Reported measurements

- Si3N4 (ceramic, hot pressed, approximate, 298 K): thermal conductivity (experimental) 35 W/(m K)
- W (1900 K): thermal conductivity (experimental) 109 W/(m K)
- MgAl2O4 (spinel, single crystal or low-porosity sintered, 673 K): thermal conductivity (experimental) 10 W/(m K)
- Al (commercially pure, 293 K): thermal conductivity (experimental) 238 W/(m K)
- SiC (4H, 300 K): thermal conductivity (experimental) 350 W/(m K)
- MoS2 (few-layer, 298 K): thermal conductivity (experimental) 52 W/(m K)
- Ni0.889Cr0.111 (composition converted from weight %, 673.15 K): thermal conductivity (experimental) 25 W/(m K)
- Fe (polycrystal, commercial purity): thermal conductivity (experimental) 73 W/(m K)